Experimental results

As measured, SrSe (Fm-3m, NaCl type) is found to have a unit cell of a = 6.23 Å.

As measured, CsZnErTe3 (orthorhombic, 153 K) is found to have a unit cell of a = 4.36 Å, b = 16.706 Å, c = 11.534 Å.

FeO2H (γ) was studied experimentally, and its unit cell equals a = 3.878 Å, b = 12.535 Å, c = 3.066 Å.

CePt3 (Fd-3m, C15) was studied experimentally, and its unit cell equals a = 7.64 Å.

As measured, TlPbAs2SbS6 (jentschite, monoclinic) is found to have a unit cell of c = 5.888 Å.

As measured, PbI2 (powder, hexagonal, 298 K) is found to have a unit cell of a = 4.556 Å, c = 6.983 Å.

AgNd3SiSe7 (hexagonal) was studied experimentally, and its unit cell equals a = 10.602 Å, c = 5.988 Å.

HfMo2 (P63/mmc, MgNi2 type (C36)) was studied experimentally, and its unit cell equals a = 5.345 Å, c = 17.36 Å.